Experimental results

composition, source, unit cell
"HgBa2Ca4Cu5O12 (tetragonal, oxygen content 12+delta)", measured, "a = 3.852 Å, c = 22.141 Å"
SrCl2 (cubic), measured, a = 7 Å
Co2FeAl (Heusler), measured, a = 5.73 Å
"CuH (P63mc, wurtzite)", measured, "a = 2.893 Å, c = 4.614 Å"
Ba0.99Eu0.01MgAl10O17 (hexagonal), measured, "a = 5.636 Å, c = 22.696 Å"
"Ni2Si (P63/mmc, Ni2In type, high-temperature θ form)", measured, "a = 3.805 Å, c = 4.89 Å"
"K2Cr2O7 (lopezite, triclinic cell)", measured, "a = 7.52 Å, b = 13.43 Å, c = 7.39 Å"
"YbGaMnO4 (R-3m, (1,1)-type)", measured, a = 3.442 Å
"CaTiO3 (perovskite, idealised cubic cell, 298 K)", measured, a = 3.8 Å
Pb11Sb13S32 (disulfodadsonite), measured, a = 4.119 Å
BaSO4, measured, "a = 8.882 Å, b = 5.456 Å, c = 7.155 Å"
"Nd3AlC0.9 (Pm-3m, perovskite)", measured, a = 4.96 Å
NaTl2Co(NO2)6 (J2_1 or related type), measured, a = 10.27 Å
TaB (B_f (CrB type)), measured, "a = 3.28 Å, b = 8.67 Å, c = 3.155 Å"
"Ag2Pb3Si2S8 (cubic, 80 K)", measured, a = 13.917 Å
AgSm3SiS7 (hexagonal), measured, "a = 10.02 Å, c = 5.74 Å"
NaSm9S2(SiO4)6 (hexagonal), measured, "a = 9.753 Å, c = 6.765 Å"
Cr3P (Fe3P type), measured, "a = 9.186 Å, c = 4.558 Å"
"Tl5Se3 (P4/n, Cr5B3 type)", measured, "a = 8.54 Å, c = 12.38 Å"
Cu5DyS4 (hexagonal), measured, "a = 11.65 Å, c = 6.45 Å"
Cu3SbSe4 (298 K), measured, "a = 5.654 Å, c = 11.256 Å"
"Bi (polycrystal, hexagonal axes, phase in warm-pressed Si-Pb-Bi compact)", measured, "a = 4.547 Å, c = 11.861 Å"
"Ga6Mn5 (decagonal quasicrystal, period along tenfold axis, rounded, along c)", measured, c = 12 Å
K2Mo6Se6 (P63/m), measured, a = 9.022 Å
"Mn (cubic, 298 K)", measured, a = 8.91 Å
"GdNi4B (P6/mmm, 298 K)", measured, a = 5.011 Å
"KFe2C60 (powder, fcc, nominal composition, from Fe2+ chloride)", measured, a = 14.28 Å
Ag2GeS3 (orthorhombic), measured, a = 11.79 Å
"ThRh4B4 (P42/nmc, 293 K)", measured, "a = 5.356 Å, c = 7.538 Å"
InPbRh3S2 (hexagonal), measured, "a = 5.62 Å, c = 13.69 Å"
"LiYbO2 (I41/amd, tetragonal, α-LiFeO2 type)", measured, "a = 4.39 Å, c = 10.06 Å"
"TbS (Fm-3m, NaCl type)", measured, a = 5.517 Å